Laboratory data

Experiments find that Ba (573.2 K) has a resistivity of 90.8 μΩ cm.
Experiment gives Ba a resistivity of 35 μΩ cm.
Experiment gives Hf (673 K) a resistivity of 84.4 μΩ cm.
Experiments find that V5Al8 has a resistivity of 254 μΩ cm.
Experiments find that Ti (1173 K) has a resistivity of 160 μΩ cm.
Experiment gives Fe (573 K) a resistivity of 31.2 μΩ cm.